compound & method & hole mobility [cm²/(V s)] \\
\hline
SiC (F-43m, 3C, 298 K) & experiment & 100 \\
GaP (zincblende, 300 K) & experiment & 150 \\
SiC (6H) & experiment & 95 \\
ZnO (film, 2e+16 carriers per cm³, N-doped p-type, N 2e20 cm-3, compensation 0.8, 298 K) & experiment & 8 \\
Hg0.8Cd0.2Te (77 K) & experiment & 700 \\
Sn0.946Mn0.054Te (5.5e+20 carriers per cm³, p-type, low temperature (1.5-20 K)) & experiment & 67 \\
Si (low doping, low field, 298 K) & experiment & 500 \\
In0.52Al0.48As (p-type, majority carriers, 298 K) & experiment & 180 \\
GaAs0.69Sb0.31 (film, vapour-grown single-crystal epitaxial film, 77 K) & experiment & 30 \\
C (Fd-3m, film, diamond, boron-doped, (100)-oriented CVD film, 298 K) & experiment & 350 \\
SiC (lightly doped, 300 K) & experiment & 50 \\
AlSb (F-43m, zincblende, approximate, doping below 1e15 cm-3, 300 K) & experiment & 450 \\